Tetravanadium heptoxide exhibits a band gap of approximately 0.15 eV.

K2Fe4O7 possesses a band gap of 1.44 eV.